The band gap is 3.2 eV for thallium(I) chloride (TlCl) and 2.1 eV for Tl4GeS4.